Laboratory data

- Si (some tabulated values extrapolated from lower temperatures, for As, 1473 K): diffusion coefficient (measured) 2.5e-13 cm²/s
- MoO3 (film, CVD at 150 C, precursor/O2 ratio 1/40, as deposited, for Li): diffusion coefficient (measured) 1.16e-11 cm²/s
- CoO (for S, 1273 K): diffusion coefficient (measured) 6.3e-13 cm²/s
- Si (implanted Al, temperature not strictly controlled, for Al, 1673 K): diffusion coefficient (measured) 2e-10 cm²/s
- Fe0.92Zn0.08 (Im-3m, α, chemical interdiffusion coefficient, for Zn, 1000 K): diffusion coefficient (measured) 2.48e-12 cm²/s
- Fe (for Ni, 1473 K): diffusion coefficient (measured) 9.3e-11 cm²/s
- ZnO (in 700 torr oxygen, for O, 1414 K): diffusion coefficient (measured) 3.2e-15 cm²/s
- Cu2S (self-diffusion, at 1013.25 hPa sulphur vapour, for Cu, 823 K): diffusion coefficient (measured) 0.0001 cm²/s
- Cu0.8756Au0.1244 (intrinsic diffusivity in concentration gradient, for Au, 1133 K): diffusion coefficient (measured) 3.1e-10 cm²/s
- Ag0.636Au0.364 (partial (intrinsic) chemical diffusion coefficient, for Au, 1213 K): diffusion coefficient (measured) 1.7e-09 cm²/s
- CaAl2Si7O18(H2O)6 (heulandite, for H2O, 298 K): diffusion coefficient (measured) 2.1e-08 cm²/s
- Ti0.9671Ni0.0329 (Im-3m, β, for Ti, 1333.15 K): diffusion coefficient (measured) 8.66e-09 cm²/s